Experiment gives Nb8W9O47 a unit cell of a = 12.251 Å, c = 3.943 Å.
Experiment gives NaSr0.99Ce0.01BO3 (powder) a unit cell of a = 5.328 Å, b = 9.279 Å, c = 6.074 Å.
Experiment gives Tl4SnS4 (monoclinic) a unit cell of a = 8.357 Å.
Experiment gives Ta0.8975W0.1025 (polycrystal, annealed powder-metallurgy wire, 298 K) a unit cell of a = 3.282 Å.
Experiment gives MgFe2O4 (maohokite, CaFe2O4 type, natural mineral, ideal formula) a unit cell of a = 8.907 Å, b = 9.937 Å, c = 2.981 Å.
Experiment gives Tm(NO3)3(H2O)3 (R-3) a unit cell of a = 11.783 Å, c = 10.964 Å.
Experiment gives SrPd2Sb2 (P4/nmm, polycrystal, CaBe2Ge2 type, low-Tc (1.4 K) superconducting phase, minor impurity phase present, along c, 298 K) a unit cell of c = 10.629 Å.
Experiments find that NiTe (P63/mmc, powder, NiAs type) has a unit cell of a = 3.965 Å.
Experiment gives Fe2(SO4)3 (R-3, rhombohedral) a unit cell of a = 8.236 Å, c = 22.179 Å.
Experiment gives HgI2 (tetragonal) a unit cell of a = 4.37 Å.
Experiments find that Rb2ZnCl4 (average cell, structure modulation neglected, 298 K) has a unit cell of a = 7.282 Å, b = 12.726 Å, c = 9.257 Å.
Experiments find that CsAgGaF6 (CsAgFeF6 type) has a unit cell of a = 7.318 Å, b = 7.469 Å, c = 10.456 Å.
Experiments find that C (Fd-3m, diamond, natural specimen, 298 K) has a unit cell of a = 3.567 Å.
Experiments find that Cd2InSe3Cl (Fm-3m, defect NaCl type, after annealing at 1400 C under 2.5 GPa) has a unit cell of a = 5.728 Å.
Experiments find that LaCuOS (P4/nmm) has a unit cell of a = 4 Å, c = 8.53 Å.
Experiment gives Pr0.67Sr0.33Mn0.8Fe0.2O3 (ceramic, orthorhombic perovskite, 298 K) a unit cell of a = 5.459 Å, b = 7.717 Å, c = 5.483 Å.